| composition | density [g/cm³], measured |
|---|---|
| Al2(SO4)3(H2O)18 (alunogenite, monoclinic, 290 K) | 1.69 |
| Cu2(AsO4)(OH) (olivenite, specific gravity of natural mineral) | 4.378 |
| SrHfO3 (perovskite, from unit-cell volume) | 7.74 |
| FeSe2 (Pnnm, ferroselite) | 7.21 |
| Ni18Bi3AsS16 (arsenohauchecornite, tetragonal, directly measured, natural mineral) | 6.35 |
| Cr (approximate) | 7.2 |
| Bi (R-3m, arsenic type) | 9.753 |
| B2O3 (amorphous, quenched glass) | 1.81 |
| Er2(SO4)3(H2O)8 (monoclinic) | 3.18 |
| TaBe2 | 9.577 |
| U (β, tetragonal, phase stable 941-1047 K) | 18.11 |
| NaCl (450 K) | 2.118 |
| Sn (metallic) | 7.3 |
| CuB24 | 2.82 |
| KFe3(SO4)2(OH)6 (jarosite, printed as specific gravity) | 3.1 |
| Cu2GeSe3 (tetragonal, calculated from lattice parameters) | 5.63 |
| CsBa2SnS4Cl (β, tetragonal, calculated from X-ray cell) | 4.438 |
| Gd2O2S (ceramic, Pr-doped scintillator) | 7.3 |
| La2S3 (I-43d, D7_3) | 4.86 |
| PuO2(NO3)2(H2O)6 | 2.8 |
| LiMn2O4 (spinel) | 4.1 |
| NaNO3 (nitratite, specific gravity of mineral) | 2.29 |
| Kr (solid) | 2.8 |
| Na2Ca9(SiO4)(PO4)4(SO4)F2 (hexagonal, calculated from X-ray cell) | 3.24 |
| MnSiF6(H2O)6 | 1.9 |
| Zr (hcp, theoretical density) | 6.5 |
| Gd2SiO5 (scintillator) | 6.7 |
| Al2O3 (ceramic, >99.8% purity, grain size 1.75 um) | 3.97 |
| Dy3Fe0.5SnS7 (hexagonal, calculated from X-ray cell) | 5.768 |
| FeS2 (Pa-3, pyrite, specific gravity of mineral) | 5.01 |
| Cu (specific gravity) | 8.8 |
| NaAlAs2O7 (monoclinic, directly measured density) | 4.02 |